composition, source, density [g/cm³]
Sb2S3, lab-measured, 4.6
"Ag2S (P21/c, acanthite)", lab-measured, 7.2